| formula | nanoindentation hardness [GPa], measured |
|---|---|
| C (amorphous, film, filtered cathodic arc DLC, 100 nm on Si, 0.2 mN load, 298 K) | 24 |
| Si ((111) face, at 100 uN load) | 11.7 |
| BN (P63/mmc, film, hexagonal, sputtered 600 nm coating on steel, 55 nm indentation depth) | 3.42 |
| Ce0.9Gd0.1O1.95 (ceramic, with 2 cation % Co sintering aid) | 11.8 |
| Cr0.67Al0.33N (Fm-3m, film, B1 NaCl type, sputtered 600 nm film on Si(100), nanocrystalline) | 22 |
| MgB2 (60 mN load, inclusion grains in sintered sample) | 35.6 |
| (ZrO2)0.92(Y2O3)0.08 (ceramic, cubic, 95% dense, microwave sintered) | 11.5 |
| SiO2 (amorphous, fused silica) | 8.8 |